Measured properties

According to lab measurements, FeSiO3 (pyroxene, octahedral Fe2+, larger-splitting site, for Fe, 298 K) has a quadrupole splitting of 2.49 mm/s.
According to lab measurements, CaFe3Si2O8(OH) (ilvaite, Fe2+, area fraction 0.27, for Fe, 298 K) has a quadrupole splitting of 2.48 mm/s.
According to lab measurements, SrFe3Cr9O19 (12k site, paramagnetic, for Fe, 467 K) has a quadrupole splitting of 0.87 mm/s.
In the laboratory, Mg0.1Zn0.9Fe2O4 (Fd-3m, spinel, octahedral B site, for Fe, 78 K) shows a quadrupole splitting of 0.35 mm/s.